Reported measurements

| composition | density [g/cm³], measured |
|---|---|
| CdS (greenockite, specific gravity of mineral) | 4.9 |
| Th2N2Bi (I4/mmm, (Na0.25Bi0.75)2O2Cl type) | 10.3 |
| AgPbSbS3 (freieslebenite, monoclinic, calculated from X-ray cell) | 6.194 |
| In2Te3 (F-43m, β, sphalerite) | 5.73 |
| MgO (theoretical density) | 3.5 |
| W2B5 | 12.79 |
| BaO2(H2O)8 (hexagonal) | 2.29 |
| SiO2 (β-quartz, 853 K) | 2.533 |
| SrSi | 3.49 |
| SiO2 (γ-tridymite) | 2.26 |
| Cu0.705Zn0.295 (polycrystal, α, extruded bar, composition converted from weight percent, Zn as balance) | 8.524 |
| LiCl (initial density of shock specimen) | 2.05 |
| WS2 (P63/mmc, 2H, calculated from X-ray cell) | 7.732 |
| Mg2Si | 1.988 |
| TeBr4 (monoclinic, 288 K) | 4.31 |
| RbBr (fcc) | 3.36 |
| Y3Al5O12 (cubic, Ce-doped scintillator) | 4.55 |
| TiC0.42N0.46 (Fm-3m, polycrystal, NaCl type) | 4.9 |
| Zn (printed as specific gravity) | 7.133 |
| LiY(MoO4)2 (scheelite) | 4.67 |
| Mn3B4 | 6.12 |
| SrNa2Al4Si4O16 (stronalsite, minor Ba present) | 2.95 |
| AgPb2.40As2Sb3Mn1.60S12 (menchettiite, calculated from X-ray cell) | 5.146 |
| PbS (Fm-3m, galena, specific gravity) | 7.58 |